Laboratory data

Q: What core-level binding energy has been measured for Lu (3d5/2, for Lu)?
A: 1588.5 eV.

Task: give the experimental result for K2PtCl6 (2p3/2, charging-corrected, relative to vacuum, for K).
Answer: core-level binding energy 298.3 eV

Task: give the experimental result for Pb (N5 (4d5/2), for Pb).
Answer: core-level binding energy 413 eV

Task: give the experimental result for Pb (5d3/2, for Pb).
Answer: core-level binding energy 20.7 eV